Table 6. Band gap of some solids
Material	Eg (eV)
Cs2Sn2S6	2.44
Li2PbGeS4	2.41